## Pd ((100) face, for O2)
Experimental results
heat of adsorption: 55 kcal/mol

## Ru (per O atom relative to free atom, averaged, densest face, for O)
Experimental results
heat of adsorption: 96 kcal/mol